Experimental results

Experiments find that SiC (R3m, 15R, donor, for N) has a defect level below the conduction band of 40 meV.
Experiments find that GaN (donor, Te-implanted and annealed, limited data, uncertainty 20 meV, for Te) has a defect level below the conduction band of 50 meV.
Experiments find that GaN (donor, for Si) has a defect level below the conduction band of 28.8 meV.
Experiment gives GaP (donor, P site, optical ionization, for S) a defect level below the conduction band of 107.1 meV.
Experiment gives SiC (P63mc, 6H, donor, N-doped 6e16 cm-3, for N, 298 K) a defect level below the conduction band of 95 meV.
Experiments find that Pb0.87Ge0.13Te (approximate, about 5 at.% Cr, n-type, for Cr) has a defect level below the conduction band of 14 meV.
Experiment gives Ge (donor, for Bi) a defect level below the conduction band of 12.68 meV.
Experiment gives AlN (P63mc, wurtzite, stable DX- state of donor, cation site, approximate, for Si) a defect level below the conduction band of 240 meV.